Experimental results

As measured, NbO2 (I41/a, low-temperature tetragonal, calculated from X-ray cell) is found to have a density of 5.9 g/cm³.
Cr (Im-3m, bcc) was studied experimentally, and its density equals 7.27 g/cm³.
BaCdGeS4 (orthorhombic, calculated from lattice parameters) was studied experimentally, and its density equals 4.08 g/cm³.
SrF2 was studied experimentally, and its density equals 4.28 g/cm³.
KAlSi2O6 (leucite, specific gravity) was studied experimentally, and its density equals 2.5 g/cm³.
NaCrS2 (R-3m, caswellsilverite, calculated from cell) was studied experimentally, and its density equals 3.3 g/cm³.
As measured, FeSO4(H2O)7 (P21/c, melanterite) is found to have a density of 1.891 g/cm³.
ZnF2 (P42/mnm, rutile) was studied experimentally, and its density equals 4.95 g/cm³.